Q: What bond length has been measured for NaKThF6 (P-3, unshared F, for Th-F)?
A: 2.28 Å.

Q: What bond length has been measured for SnCl2 (shortest of three; two others at 2.78 A, for Sn-Cl)?
A: 2.66 Å.

Q: What bond length has been measured for Tc (hexagonal, to closest atom out of basal plane, for Tc-Tc)?
A: 2.7 Å.

Q: What bond length has been measured for Ba2Cu(OH)6 (shortest bond of Jahn-Teller distorted octahedron, for Cu-O)?
A: 1.958 Å.

Task: give the experimental result for K3B3O6 (R-3c, B-O(2), two bonds, for B-O).
Answer: bond length 1.398 Å

Task: give the experimental result for V5O9 (mean in octahedron 1 (V1-V2), for V-O).
Answer: bond length 1.969 Å

Task: give the experimental result for K2NiF4 (I4/mmm, K2NiF4 type, shortest of three K-F distances, for K-F).
Answer: bond length 2.639 Å

Task: give the experimental result for NaN3 (C2/m, α, within azide group, for N-N).
Answer: bond length 1.17 Å